Reported measurements

As measured, VCl3 (298 K) is found to have a formation enthalpy of -134 kcal/mol.
GaAs (298 K) was studied experimentally, and its formation enthalpy equals -20 kcal/mol.
CoSb3 (298 K) was studied experimentally, and its formation enthalpy equals -15 kcal/mol.
As measured, SrC2 (298 K) is found to have a formation enthalpy of -18 kcal/mol.
As measured, FeCl3 is found to have a formation enthalpy of -96 kcal/mol.
H2MoO4(H2O) (yellow, 298 K) was studied experimentally, and its formation enthalpy equals -325 kcal/mol.
Cr2O3 (298 K) was studied experimentally, and its formation enthalpy equals -269 kcal/mol.
As measured, DyCl3 (β, 298 K) is found to have a formation enthalpy of -239 kcal/mol.
As measured, CuCl2(H2O)2 (298.15 K) is found to have a formation enthalpy of -196 kcal/mol.
As measured, Ba(ClO2)2 (298 K) is found to have a formation enthalpy of -163 kcal/mol.
As measured, PuF6 (298 K) is found to have a formation enthalpy of -430 kcal/mol.
Pb3O4 (red lead, 298 K) was studied experimentally, and its formation enthalpy equals -172 kcal/mol.
As measured, Al2TiO5 (298 K) is found to have a formation enthalpy of -630 kcal/mol.
As measured, LiH is found to have a formation enthalpy of -22 kcal/mol.
BeF2 was studied experimentally, and its formation enthalpy equals -242 kcal/mol.
K2SO4 (orthorhombic, 298 K) was studied experimentally, and its formation enthalpy equals -343 kcal/mol.
As measured, NaCN is found to have a formation enthalpy of -23 kcal/mol.
Cr2O3(H2O)3 (298 K) was studied experimentally, and its formation enthalpy equals -519 kcal/mol.
CaSiO3 (pseudowollastonite, 298 K) was studied experimentally, and its formation enthalpy equals -389 kcal/mol.
FeS2 (Pa-3, pyrite, 298 K) was studied experimentally, and its formation enthalpy equals -43 kcal/mol.
Mg2SiO4 (forsterite, 298 K) was studied experimentally, and its formation enthalpy equals -513 kcal/mol.
NH4S2 was studied experimentally, and its formation enthalpy equals -34 kcal/mol.
Ca(NO3)2(H2O)2 (298 K) was studied experimentally, and its formation enthalpy equals -368 kcal/mol.
As measured, BeBr2 (298 K) is found to have a formation enthalpy of -88 kcal/mol.
FeTiO3 (ilmenite, 298 K) was studied experimentally, and its formation enthalpy equals -298 kcal/mol.
BeS (298 K) was studied experimentally, and its formation enthalpy equals -56 kcal/mol.
As measured, PbO (red, 298 K) is found to have a formation enthalpy of -50 kcal/mol.
CoS (298 K) was studied experimentally, and its formation enthalpy equals -24 kcal/mol.
As measured, CeS (298 K) is found to have a formation enthalpy of -118 kcal/mol.
As measured, BaSO3 (298 K) is found to have a formation enthalpy of -282 kcal/mol.
As measured, KOH(H2O) (298 K) is found to have a formation enthalpy of -180 kcal/mol.
As measured, MoO2Cl2 (298 K) is found to have a formation enthalpy of -171 kcal/mol.